{"formula": "SiO2 (tridymite)", "source": "experimental", "melting point [°C]": 1700}
{"formula": "Na5Lu9F32 (congruent)", "source": "experimental", "melting point [°C]": 940}
{"formula": "PaCl5", "source": "experimental", "melting point [°C]": 301}
{"formula": "Ce(ClO4)3(H2O)8", "source": "experimental", "melting point [°C]": 151}
{"formula": "(NPF2)4", "source": "experimental", "melting point [°C]": 32.1}
{"formula": "KClO3 (P21/m, monoclinic)", "source": "experimental", "melting point [°C]": 368}
{"formula": "Ca5(PO4)3F (fluorapatite, approximate, melts without decomposition)", "source": "experimental", "melting point [°C]": 1650}
{"formula": "Ge4Sb2Se7 (incongruent)", "source": "experimental", "melting point [°C]": 463}
{"formula": "AgF2 (orthorhombic)", "source": "experimental", "melting point [°C]": 690}
{"formula": "NaBr", "source": "experimental", "melting point [°C]": 760}
{"formula": "Ag8GeTe6 (incongruent)", "source": "experimental", "melting point [°C]": 645}
{"formula": "Pt (freezing point, IPTS-68 scale)", "source": "experimental", "melting point [°C]": 1767.6}
{"formula": "Sm2Ge2Se7 (congruent)", "source": "experimental", "melting point [°C]": 980}
{"formula": "Nb2Al (P42/mnm, FeCr (sigma) type, incongruent)", "source": "experimental", "melting point [°C]": 1940}
{"formula": "H2SO4(H2O)", "source": "experimental", "melting point [°C]": 8.48}
{"formula": "HgSe", "source": "experimental", "melting point [°C]": 798}
{"formula": "Fe36Cr12Mo10 (chi, bcc)", "source": "experimental", "melting point [°C]": 1490}
{"formula": "KNH2", "source": "experimental", "melting point [°C]": 330}
{"formula": "TaN", "source": "experimental", "melting point [°C]": 3095}
{"formula": "W", "source": "experimental", "melting point [°C]": 3406}
{"formula": "RbGaBr4 (incongruent)", "source": "experimental", "melting point [°C]": 252}
{"formula": "GeS (orthorhombic)", "source": "experimental", "melting point [°C]": 665}
{"formula": "Se (crystalline)", "source": "experimental", "melting point [°C]": 217}
{"formula": "CsI (Tl-activated scintillator)", "source": "experimental", "melting point [°C]": 620}
{"formula": "CuSbSe2", "source": "experimental", "melting point [°C]": 452}
{"formula": "HfBe13 (incongruent)", "source": "experimental", "melting point [°C]": 1620}
{"formula": "SrSiO3 (hexagonal Sr3Si3O9)", "source": "experimental", "melting point [°C]": 1580}
{"formula": "NaBr (cubic)", "source": "experimental", "melting point [°C]": 755}
{"formula": "PtF6", "source": "experimental", "melting point [°C]": 58}
{"formula": "Mg2Al4Si5O18 (cordierite, incongruent, to mullite and liquid)", "source": "experimental", "melting point [°C]": 1460}
{"formula": "GdI3 (BiI3 type, doped with 2% Ce)", "source": "experimental", "melting point [°C]": 926}
{"formula": "H2SnCl6(H2O)6", "source": "experimental", "melting point [°C]": 19.2}